Values from experiment

In the laboratory, Na2Ni(SO4)2(H2O)4 (at 589 nm, least principal value) shows a refractive index of 1.513. According to lab measurements, TiO2 (P42/mnm, at 589 nm, rutile, in the basal plane, 293 K) has a refractive index of 2.615. In the laboratory, Mg12Fe8(SiO4)10 (at 589 nm, olivine, greatest principal value) shows a refractive index of 1.753. According to lab measurements, NaBr (Fm-3m, at 486 nm, rock-salt) has a refractive index of 1.6555. According to lab measurements, LiI (Fm-3m, at 589 nm, NaCl type, 291 K) has a refractive index of 1.955. According to lab measurements, CuI (F-43m, at 589 nm, sphalerite) has a refractive index of 2.346. In the laboratory, Ba2NaNb5O15 (at 632.8 nm, orthorhombic, greatest principal value, 303 K) shows a refractive index of 2.326. According to lab measurements, Ca2B5O8(OH)2Cl (at 589 nm, hilgardite, triclinic) has a refractive index of 1.636. According to lab measurements, TiO2 (I41/amd, anatase, white pigment) has a refractive index of 2.55. According to lab measurements, Li(N2H5)BeF4 (at 468 nm, middle principal value) has a refractive index of 1.4101. In the laboratory, CaSiO3 (at 589 nm, wollastonite, natural near-ideal sample, middle principal value) shows a refractive index of 1.63. According to lab measurements, Cu3(IO3)6(H2O)2 (P-1, at 589 nm, bellingerite, least principal value) has a refractive index of 1.89. In the laboratory, Ta2O5 (amorphous, film, at 500 nm, ion-beam sputtered, annealed at 600 C) shows a refractive index of 2.108. In the laboratory, NaF (film, at 580 nm) shows a refractive index of 1.34. According to lab measurements, ZnS (P63mc, at 671 nm, wurtzite, artificial crystals, in the basal plane) has a refractive index of 2.33. According to lab measurements, Na0.784Ca0.216Al1.216Si2.784O8 (at 589 nm, plagioclase (oligoclase), low-temperature, least principal value) has a refractive index of 1.539. In the laboratory, CaMn4(SiO3)5 (at 589 nm, middle principal value) shows a refractive index of 1.731. In the laboratory, As2Se3 (amorphous, film, at 1550 nm, after light exposure) shows a refractive index of 2.93. In the laboratory, LiIO3 (at 399.6 nm, in the basal plane) shows a refractive index of 1.9464. According to lab measurements, CaSiO3 (at 589 nm, wollastonite, greatest principal value, 298 K) has a refractive index of 1.631. According to lab measurements, Na2H2P2O7 (at 589 nm, orthorhombic, least principal value) has a refractive index of 1.501. According to lab measurements, AlSb (near the band-gap wavelength) has a refractive index of 3.4. In the laboratory, Ca2Y(AsO4)(WO4)2 (I41/a, at 589 nm, paraniite-(Y), in the basal plane) shows a refractive index of 1.87. According to lab measurements, Ge (long-wave infrared, 298 K) has a refractive index of 4. In the laboratory, SrVO(SiO3)2 (Ama2, at 589 nm, haradaite, natural, type material contains 4.9% BaO, greatest principal value) shows a refractive index of 1.734. According to lab measurements, CdS (P63mc, at 515 nm, wurtzite, in the basal plane) has a refractive index of 2.743. In the laboratory, Nd2(SO4)3(H2O)8 (C2/c, at 589 nm, middle principal value) shows a refractive index of 1.5505. According to lab measurements, GaP (amorphous, film, at 2480 nm, flash evaporated at 100 K, annealed at 525 K) has a refractive index of 3.3. In the laboratory, Dy2O3 (film, at 290 nm, substrate at 350 C) shows a refractive index of 2. In the laboratory, LiFePO4 (Pnma, at 589 nm, triphylite, greatest principal value) shows a refractive index of 1.7. In the laboratory, Lu3Al5O12 (Ia-3d, garnet, approximate, about 0.6% Nd-doped) shows a refractive index of 1.8. According to lab measurements, ZrSiO4 (at 589 nm, zircon, high zircon, least principal value) has a refractive index of 1.925.